Measured properties

## UO2Br2 (298 K)
Measured results
formation enthalpy: -277 kcal/mol

## W2B5 (298 K)
Measured results
formation enthalpy: -30 kcal/mol

## (NPCl2)4
Measured results
formation enthalpy: -259 kcal/mol

## KTl (298 K)
Measured results
formation enthalpy: -14 kcal/mol

## SrI2 (298 K)
Measured results
formation enthalpy: -136 kcal/mol

## CdTe (298 K)
Measured results
formation enthalpy: -24 kcal/mol

## OsO4 (298 K)
Measured results
formation enthalpy: -94 kcal/mol

## TmI3 (298 K)
Measured results
formation enthalpy: -144 kcal/mol

## Ag2S
Measured results
formation enthalpy: -7.5 kcal/mol

## B2O3 (amorphous, 298 K)
Measured results
formation enthalpy: -300 kcal/mol

## UO3 (δ, 298 K)
Measured results
formation enthalpy: -290 kcal/mol

## PaBr4 (298 K)
Measured results
formation enthalpy: -197 kcal/mol

## Nb2N (298 K)
Measured results
formation enthalpy: -61 kcal/mol

## Cr3Si (298 K)
Measured results
formation enthalpy: -34 kcal/mol

## Pd(CN)2 (298 K)
Measured results
formation enthalpy: 57 kcal/mol

## PuH2 (298 K)
Measured results
formation enthalpy: -33 kcal/mol

## ZnSe (stilleite, 298 K)
Measured results
formation enthalpy: -39 kcal/mol

## WO3 (298 K)
Measured results
formation enthalpy: -201 kcal/mol

## UO2 (298 K)
Measured results
formation enthalpy: -260 kcal/mol

## CaSO4(H2O)0.5 (β, micro form, 298 K)
Measured results
formation enthalpy: -376 kcal/mol

## CaSiO3 (wollastonite, 298 K)
Measured results
formation enthalpy: -379 kcal/mol

## CaF2 (Fm-3m, fluorite)
Measured results
formation enthalpy: -292 kcal/mol

## RbClO4 (298 K)
Measured results
formation enthalpy: -101 kcal/mol

## As2O3 (298 K)
Measured results
formation enthalpy: -156 kcal/mol

## LiH
Measured results
formation enthalpy: -22 kcal/mol

## CsCl (from solid metal and gaseous halogen)
Measured results
formation enthalpy: -106 kcal/mol

## PbO (yellow, I)
Measured results
formation enthalpy: -52 kcal/mol

## Zn3N2 (298.15 K)
Measured results
formation enthalpy: -5.4 kcal/mol

## NiCl2 (298 K)
Measured results
formation enthalpy: -76 kcal/mol

## H3PO3
Measured results
formation enthalpy: -229 kcal/mol

## CaAl2Si2O8 (anorthite, 298 K)
Measured results
formation enthalpy: -1010 kcal/mol

## CuCNO (fulminate)
Measured results
formation enthalpy: 26 kcal/mol